Measured properties

Researchers measured K3MoCl6 and found that its Néel temperature is 5 K.
When SmH2 is measured, the Néel temperature is 9.6 K.
Researchers measured NdMn0.42Ge2 (Cmcm, CeNiSi2 type) and found that its Néel temperature is 34 K.
Researchers measured Dy2TiO5 and found that its Néel temperature is 1.6 K.
Researchers measured EuPt4Ge12 (Im-3, filled skutterudite, highest of several successive magnetic transitions) and found that its Néel temperature is 1.8 K.
When Dy (P63/mmc, hcp) is measured, the Néel temperature is 178 K.
When YBa2Cu3O6 (approximate) is measured, the Néel temperature is 450 K.
Researchers measured La2CuO4 and found that its Néel temperature is 300 K.
When DyFeO3 (Pnma, ordering of Dy sublattice; Fe orders far higher) is measured, the Néel temperature is 3.7 K.
When TmFeO3 (orthoferrite, canted antiferromagnet, printed as Tc) is measured, the Néel temperature is 631 K.
When MnTiO3 is measured, the Néel temperature is 65 K.
When SrFeO3 is measured, the Néel temperature is 134 K.